composition	effective paramagnetic moment (experimental) [μB]
Cs3CoCl5 (for Co, 300 K)	4.67
FeAs (Pnma, for Fe)	3.1
MnCl2 (for Mn)	5.78
CuCl2(H2O)2 (for Cu, along b)	1.76
K3FeF6 (spin-free complex, for Fe)	6
CePtSn (TiNiSi type, for Ce)	2.33
U0.80Gd0.20Al2 (for Gd)	8.32
KFe(SO4)2(H2O)12 (for Fe, 300 K)	5.89